{"formula": "Ho (ideal, residual resistivity subtracted, 80 K)", "source": "measured", "resistivity [μΩ cm]": 31}
{"formula": "HfC (face-centered cubic, 298 K)", "source": "measured", "resistivity [μΩ cm]": 37}
{"formula": "Cu0.8536Zn0.1464 (293 K)", "source": "measured", "resistivity [μΩ cm]": 4.54}
{"formula": "Zn (defect contribution subtracted, 298 K)", "source": "measured", "resistivity [μΩ cm]": 5.92}
{"formula": "Mo0.946Re0.054 (1473 K)", "source": "measured", "resistivity [μΩ cm]": 53.3}
{"formula": "Rb (308 K)", "source": "measured", "resistivity [μΩ cm]": 13.4}
{"formula": "Fe0.753Co0.240Cr0.007 (polycrystal, textured sheet, nominal composition, percentages taken as weight)", "source": "measured", "resistivity [μΩ cm]": 22.6}
{"formula": "Nd (hexagonal, 293 K)", "source": "measured", "resistivity [μΩ cm]": 64}
{"formula": "Cu (conductivity, standard annealed copper, 293 K)", "source": "measured", "resistivity [μΩ cm]": 1.72}
{"formula": "WSi2 (film, approximate, thin film)", "source": "measured", "resistivity [μΩ cm]": 45}
{"formula": "W (700 K)", "source": "measured", "resistivity [μΩ cm]": 16.09}
{"formula": "Al (313 K)", "source": "measured", "resistivity [μΩ cm]": 2.902}